Laboratory data

compound & method & shear modulus [GPa] \\
\hline
NaI (polycrystal, cubic, polycrystal average from single-crystal data, 293 K) & experiment & 8.5 \\
KI & experiment & 6 \\
Fe0.92O (wüstite, 298 K) & experiment & 46.1 \\
MgO (periclase, isotropic average from single-crystal constants, 298 K) & experiment & 130.3 \\
CaO (Fm-3m, rocksalt) & experiment & 81 \\
Al2SiO5 (sillimanite, Reuss average from single-crystal constants) & experiment & 87.8 \\
Cu (polycrystal) & experiment & 45.13 \\
Zr0.88Y0.24O2.12 (Fm-3m, cubic, typically 12% yttria) & experiment & 88.6 \\
Ni (low reliability, 298 K) & experiment & 77 \\
Si & experiment & 68.8 \\
V (bcc) & experiment & 46.8 \\
Al2O3 (ceramic, nominal 99.9% Al2O3, typical value, 298 K) & experiment & 158 \\
Mn (polycrystal, complex cubic) & experiment & 82.6 \\
ThO2 (ceramic, 3.73% porosity) & experiment & 89.39 \\
In (A6) & experiment & 3.68 \\
KAlSi3O8 (orthoclase) & experiment & 24.2 \\
Mg (cph) & experiment & 17 \\
NaCl (polycrystal, cubic, polycrystal average from single-crystal data, 293 K) & experiment & 15 \\
Fe2SiO4 (fayalite (olivine), isotropic average from single-crystal moduli, 298 K) & experiment & 50.7 \\
CaO (300 K) & experiment & 80.59 \\
Co85P15 (amorphous, 293 K) & experiment & 39 \\
LiCl (Fm-3m, polycrystal, NaCl structure, Voigt-Reuss-Hill average of single-crystal constants, 298 K) & experiment & 19.23 \\
WC (hexagonal) & experiment & 282 \\
Zr (polycrystal) & experiment & 34 \\
Al63.5Cu24.5Fe12 (icosahedral quasicrystal, 298 K) & experiment & 66 \\
CaF2 (polycrystal, cubic, isotropic average from single-crystal data, 293 K) & experiment & 42 \\
Zn (hcp) & experiment & 37.3 \\
Pd (polycrystal, pure, cast, 291 K) & experiment & 51.1 \\
Sm0.91Y0.09S (Fm-3m, polycrystal, NaCl type) & experiment & 38.28 \\
ZrC (300 K) & experiment & 178 \\
MnO (manganosite, 298 K) & experiment & 68.3 \\
U (polycrystal, alpha, alpha rolled at 630 C, 298 K) & experiment & 78.6 \\